Experimental results

Ru (M1 edge (3s), for Ru) by measurement -> core-level binding energy 586.2 eV
La0.6Sr0.4MnO3 (powder, 3d, lower-energy peak of two, for La) by measurement -> core-level binding energy 834.4 eV
CsF (4p3/2, for Cs) by measurement -> core-level binding energy 159.6 eV
YBa2Cu3O7 (film, Ba 4d main peak of doublet, superconducting-phase component, plasma-sprayed layer, C 1s at 285.1 eV, for Ba) by measurement -> core-level binding energy 88 eV
Sr2RuO4 (3d5/2, bulk component, for Sr, 20 K) by measurement -> core-level binding energy 132 eV
B2O (tetragonal, 1s, lower of two components, for B) by measurement -> core-level binding energy 187.23 eV
Ag (3d3/2, for Ag) by measurement -> core-level binding energy 374.2 eV
KBF4 (2p3/2, charging-corrected, relative to vacuum, for K) by measurement -> core-level binding energy 299.3 eV
Pt (4f5/2, for Pt) by measurement -> core-level binding energy 74.5 eV
Na2CO3 (film, C 1s, component of SEI layer on hard carbon, before sputtering, for C) by measurement -> core-level binding energy 289.2 eV
Y0.70Ca0.30MnO3 (2p3/2, C 1s at 284.8 eV, for Ca) by measurement -> core-level binding energy 347.3 eV
V2O5 (O 1s, for O) by measurement -> core-level binding energy 530 eV